Laboratory data

Experiment gives Re (P63/mmc, hcp) a bulk modulus of 334 GPa.
Experiment gives Fe0.95O (adiabatic, 298 K) a bulk modulus of 153 GPa.
Experiment gives Mg2SiO4 (polycrystal, forsterite, adiabatic, nonporous synthetic aggregate, 298 K) a bulk modulus of 128 GPa.
Experiments find that CsCl (Pm-3m, CsCl type, adiabatic, 298 K) has a bulk modulus of 18 GPa.
Experiments find that Fe2SiO4 (fayalite) has a bulk modulus of 134 GPa.
Experiment gives CdI2 (P-3m1, CdI2 type, isothermal, Hill average from single-crystal constants, 298 K) a bulk modulus of 18 GPa.
Experiments find that Xe (Fm-3m, fcc, low temperature) has a bulk modulus of 3.6 GPa.
Experiments find that LiBr (298 K) has a bulk modulus of 26 GPa.
Experiment gives TiO2 (P42/mnm, rutile, isothermal) a bulk modulus of 216 GPa.
Experiment gives KF (Fm-3m, NaCl type) a bulk modulus of 29 GPa.
Experiments find that Pb (Fm-3m, fcc) has a bulk modulus of 43 GPa.
Experiments find that SrF2 (Fm-3m) has a bulk modulus of 70 GPa.